Values from experiment

In the laboratory, Ca5(PO4)3OH (ceramic, hydroxyapatite, water vapour pressure 30.7 kPa, for Ca, 1273 to 1673 K) shows a diffusion prefactor D0 of 20 cm²/s.
According to lab measurements, U (polycrystal, γ, for Nb, 1063 to 1376 K) has a diffusion prefactor D0 of 0.0487 cm²/s.